Experimental results

Measurements on NpF6 yield a heat of fusion of 17.5 kJ/mol.